[lab-measured] Ti2AlC (polycrystal, combustion synthesis with pseudo hot-isostatic pressing, 298 K): Vickers hardness = 4.7 GPa